Values from experiment

Measurements on Na3P (P63/mmc, Na3As type) yield a density of 1.74 g/cm³.
Measurements on CaSO4 (anhydrite, from specific gravity) yield a density of 2.98 g/cm³.
By experiment, one obtains for Np (P4/nmm, β, 586 K) a density of 19.38 g/cm³.
Measurements on PbBr2 (orthorhombic, 298 K) yield a density of 6.69 g/cm³.
Measurements on Pt0.899Ir0.101 (298 K) yield a density of 21.62 g/cm³.
By experiment, one obtains for Bi2Te3 (R-3m, tetradymite) a density of 7.73 g/cm³.
Measurements on CaSeO4(H2O)2 (288 to 298 K) yield a density of 2.76 g/cm³.
Measurements on UN (Fm-3m, NaCl type, theoretical density) yield a density of 14.4 g/cm³.
By experiment, one obtains for YNi5 (P6/mmm, CaCu5 type, X-ray density from lattice constants) a density of 7.76 g/cm³.
Measurements on SnNi5.62Se2 (tetragonal, X-ray density) yield a density of 7.942 g/cm³.
By experiment, one obtains for Y2O3 (298 K) a density of 5.01 g/cm³.
By experiment, one obtains for KCa2AlBe2Si12O30(H2O) (P6/mcc, milarite, calculated from X-ray cell) a density of 2.524 g/cm³.
By experiment, one obtains for CaMg2Cl6(H2O)12 (tachhydrite) a density of 1.66 g/cm³.
Measurements on K2O (cubic, 298 K) yield a density of 2.35 g/cm³.
Measurements on Np (orthorhombic (α)) yield a density of 20.46 g/cm³.
By experiment, one obtains for SiC (moissanite) a density of 3.16 g/cm³.
Measurements on CaCO3 (calcite, approximate specific gravity) yield a density of 2.7 g/cm³.
By experiment, one obtains for Zr (Im-3m, β, bcc, high-temperature phase) a density of 6.44 g/cm³.
Measurements on Ge (amorphous, film, sputtered at 425 K substrate temperature, may contain microvoids) yield a density of 4.9 g/cm³.
Measurements on RhSb2 (P21/c, arsenopyrite, 298 K) yield a density of 8.867 g/cm³.
Measurements on CaCO3 (calcite, 298 K) yield a density of 2.712 g/cm³.
By experiment, one obtains for SrF2(HF) a density of 3.999 g/cm³.
By experiment, one obtains for PuO1.51 (α-Pu2O3, body-centred cubic) a density of 10.44 g/cm³.
By experiment, one obtains for HfNi2Sn (Fm-3m, powder, AlCu2Mn type) a density of 11.35 g/cm³.